Values from experiment

NiF2 (100 to 300 K) by measurement -> Curie-Weiss temperature -97 K